When BaGeF6 is measured, the density is 4.56 g/cm³.

Researchers measured BeSe (F-43m, sphalerite) and found that its density is 4.315 g/cm³.

Researchers measured TaF5 (monoclinic, 298 K) and found that its density is 5 g/cm³.

Researchers measured Al2SiO5 (sillimanite, mineral, from specific gravity) and found that its density is 3.2 g/cm³.

Researchers measured Cr3C2 (X-ray (theoretical) density) and found that its density is 6.67 g/cm³.

When Pb5(VO4)3Cl (P63/m, vanadinite, specific gravity) is measured, the density is 6.9 g/cm³.

When Au4Mn (ordered tetragonal) is measured, the density is 16.7 g/cm³.

Researchers measured Sr(NO3)2 (288 to 298 K) and found that its density is 2.99 g/cm³.